[experimental] YBa2Cu3O7 (optimally doped, slightly oxygen-deficient (7-delta), approximate highest reported value): superconducting temperature = 93.5 K
[experimental] BMo2 (I4/mcm, C16): superconducting temperature = 4.74 K
[experimental] Ba0.68K0.32BiO3 (Pm-3m, cubic perovskite, average composition by ICP; crystal has domains of differing x): superconducting temperature = 29 K
[experimental] Ba0.85Ir4As12 (filled skutterudite): superconducting temperature = 4.8 K
[experimental] Mo6Se7I: superconducting temperature = 7.6 K
[experimental] Bi1.8Pb0.2Ba1.85Ti0.15Ca2Cu3O10 (ceramic, midpoint of resistive transition, nominal composition): superconducting temperature = 115.95 K
[experimental] NiU6 (I4/mcm, D2_c): superconducting temperature = 0.41 K
[experimental] Ti0.75Nb0.25 (quenched): superconducting temperature = 7.2 K
[experimental] EuBa2Cu3O7 (RE-123, oxygen-deficient by unstated delta): superconducting temperature = 95 K
[experimental] Tl2Ba2Ca3Cu4O12 (I4/mmm, Tl2234): superconducting temperature = 107 K
[experimental] Pb (fcc): superconducting temperature = 7.22 K
[experimental] Os2Nb3: superconducting temperature = 1.85 K
[experimental] ErRh1.1Sn3.6 (tetragonal phase II, reentrant, magnetic transition at 0.46 K): superconducting temperature = 1.36 K
[experimental] YBa2Cu3O6.7 (polycrystal, orthorhombic-II, uncertainty 10 K): superconducting temperature = 60 K
[experimental] Zr0.7Pd0.3 (amorphous, melt-quenched ribbon): superconducting temperature = 2.53 K
[experimental] MoTe2 (Pmn21, Td, bulk): superconducting temperature = 0.12 K
[experimental] Tl2Ba2Ca2Cu3O10 (Tl-2223, zero pressure, approximate): superconducting temperature = 129 K
[experimental] Zr0.63Rh0.37 (amorphous, as-prepared, not annealed): superconducting temperature = 2.86 K
[experimental] Ta3Nb3Hf2Zr2Ti2 (Im-3m, bcc): superconducting temperature = 6.5 K
[experimental] In3.3Mo15Se19 (P63/m): superconducting temperature = 1.88 K
[experimental] Hg (solid, zero magnetic field): superconducting temperature = 4.154 K
[experimental] Nb3Ga (Pm-3n, Cr3Si type, annealed): superconducting temperature = 14.9 K
[experimental] K3C60: superconducting temperature = 19.5 K
[experimental] Tc (P63/mmc, hcp): superconducting temperature = 7.81 K